Experimental results

## Mg2Si0.5Sn0.5 (polycrystal, Sb-doped; from T3 term counting one oscillator per formula unit, calorimetric)
Experimental results
Debye temperature: 262 K

## NaCl (Fm-3m, rock salt, Hill average of measured single-crystal constants, elastic, 300 K)
Experimental results
Debye temperature: 306.3 K

## YBa2Cu3O7 (oxygen content 7-x, elastic)
Experimental results
Debye temperature: 437 K

## Cu0.83Pd0.17 (Fm-3m, disordered fcc (A1), calorimetric)
Experimental results
Debye temperature: 327 K

## Ho (low-temperature value)
Experimental results
Debye temperature: 191 K

## Al (limit at 0 K, calorimetric)
Experimental results
Debye temperature: 427.7 K

## CuInS2
Experimental results
Debye temperature: 264 K

## NaCl (calorimetric)
Experimental results
Debye temperature: 287 K

## GaP (300 K)
Experimental results
Debye temperature: 446 K

## Er (calorimetric)
Experimental results
Debye temperature: 188 K

## Hg (solid, crystalline state)
Experimental results
Debye temperature: 72 K

## NaCl (approximate, from heat capacity fit, calorimetric)
Experimental results
Debye temperature: 281 K

## AgCl (determined at T about half the Debye temperature, calorimetric)
Experimental results
Debye temperature: 180 K

## Nb3Sn (low-temperature limit, calorimetric)
Experimental results
Debye temperature: 228 K

## Sn (from elastic constants, elastic)
Experimental results
Debye temperature: 185 K

## Na (cast sample, may be mixed bcc and hcp phases after cooling, calorimetric, 0.4 to 1 K)
Experimental results
Debye temperature: 157 K

## TiN (film)
Experimental results
Debye temperature: 580 K

## Li (calorimetric)
Experimental results
Debye temperature: 385 K

## KBr (Fm-3m, NaCl structure, near 0 K, calorimetric, 0 K)
Experimental results
Debye temperature: 174 K

## Cs (elastic, 298 K)
Experimental results
Debye temperature: 40 K

## TaC0.83 (Fm-3m, B1, computed per mole of metal atoms only, calorimetric)
Experimental results
Debye temperature: 434 K

## Re (effective value at T near half the Debye temperature, calorimetric)
Experimental results
Debye temperature: 300 K

## NaCl (limit as T approaches 0 K)
Experimental results
Debye temperature: 321 K

## CsBr (Pm-3m, CsCl structure, Hill average of single-crystal constants, elastic, 293 K)
Experimental results
Debye temperature: 136.8 K